{"formula": "Mo2C (per gram-atom of alloy, calorimetric)", "source": "lab-measured", "Debye temperature [K]": 569}
{"formula": "Cr (fit where Cv is about half the Dulong-Petit value, calorimetric)", "source": "lab-measured", "Debye temperature [K]": 460}
{"formula": "Au (from electrical resistivity, resistivity)", "source": "lab-measured", "Debye temperature [K]": 175}
{"formula": "KI (from elastic constants, elastic)", "source": "lab-measured", "Debye temperature [K]": 140}
{"formula": "Na (from specific heat between 1/3 and 2/3 of theta, calorimetric)", "source": "lab-measured", "Debye temperature [K]": 160}
{"formula": "Ar (solid, from specific heat at T near half the Debye temperature, calorimetric)", "source": "lab-measured", "Debye temperature [K]": 90}
{"formula": "K0.75Rb0.25Cl (Fm-3m, rock salt, Hill average from single-crystal constants, elastic, 300 K)", "source": "lab-measured", "Debye temperature [K]": 207}
{"formula": "Pt (elastic)", "source": "lab-measured", "Debye temperature [K]": 226}
{"formula": "Cu (from low-temperature T^3 heat capacity, calorimetric)", "source": "lab-measured", "Debye temperature [K]": 348}
{"formula": "Ba8Si46 (type I clathrate)", "source": "lab-measured", "Debye temperature [K]": 370}
{"formula": "Mn (low temperature limit)", "source": "lab-measured", "Debye temperature [K]": 410}
{"formula": "Pd (from low-temperature heat capacity, calorimetric)", "source": "lab-measured", "Debye temperature [K]": 274}
{"formula": "Mo (natural isotopic composition, elastic)", "source": "lab-measured", "Debye temperature [K]": 474}
{"formula": "Ti (elastic)", "source": "lab-measured", "Debye temperature [K]": 373}
{"formula": "MnS (Fm-3m, NaCl type, elastic)", "source": "lab-measured", "Debye temperature [K]": 420}
{"formula": "Ba8Ag6Ge40 (powder, diffraction)", "source": "lab-measured", "Debye temperature [K]": 231}